Values from experiment

As measured, MgCO3 (R-3c, magnesite) is found to have a birefringence of 0.208.
Mg2SiO4 (Pnma, at 589 nm, forsterite) was studied experimentally, and its birefringence equals 0.035.
As measured, TiO2 (P42/mnm, rutile, visible) is found to have a birefringence of 0.287.
Al2SiO4F2 (at 589 nm, topaz) was studied experimentally, and its birefringence equals 0.012.
KAlMg(Si4O10)(OH)2 (aluminoceladonite) was studied experimentally, and its birefringence equals 0.04.
As measured, Na2B4O7(H2O)10 (at 589 nm, borax, gamma minus alpha) is found to have a birefringence of 0.03.
As measured, NaCaB5O6(OH)6(H2O)5 (at 589 nm, ulexite) is found to have a birefringence of 0.026.
As measured, KAlSi3O8 (microcline, natural amazonite, contains some Rb and Cs) is found to have a birefringence of 0.008.
LiNbO3 (stoichiometric composition) was studied experimentally, and its birefringence equals 0.105.
As measured, CaMn2Be3(SiO4)3 (at 589 nm, trimerite) is found to have a birefringence of 0.01.
Na2Mg3Al2Si8O22(OH)2 (at 589 nm, glaucophane) was studied experimentally, and its birefringence equals 0.02.
Sb5O7I (Pc, at 632.8 nm, 2MA (beta), in the a-c plane, 298 K) was studied experimentally, and its birefringence equals 0.035.
As measured, NaCaAlF6(H2O) (at 589 nm, thomsenolite) is found to have a birefringence of 0.008.
SiO2 (at 589 nm, quartz (prasiolite)) was studied experimentally, and its birefringence equals 0.009.
SbBr3 (at 589 nm) was studied experimentally, and its birefringence equals 0.05.
Al2SiO5 (sillimanite, average value for the natural mineral) was studied experimentally, and its birefringence equals 0.021.
SnSe2 (P-3m1, at 1000 nm, CdI2 type) was studied experimentally, and its birefringence equals 0.38.
As measured, Ca5(SiO4)2CO3 (at 589 nm, spurrite, biaxial, gamma minus alpha) is found to have a birefringence of 0.04.
As measured, Na2Mg(SO4)2(H2O)4 (at 589 nm, bloedite) is found to have a birefringence of 0.004.
As measured, CaMgSiO4 (monticellite) is found to have a birefringence of 0.011.
Fe3(PO4)2(H2O)4 (at 589 nm, ludlamite) was studied experimentally, and its birefringence equals 0.04.
Mn(OH)2 (at 589 nm, pyrochroite) was studied experimentally, and its birefringence equals 0.04.
Cu(UO2)2(PO4)2(H2O)8 (at 589 nm, metatorbernite) was studied experimentally, and its birefringence equals 0.002.
Al2O3 (at 589 nm, corundum) was studied experimentally, and its birefringence equals 0.0082.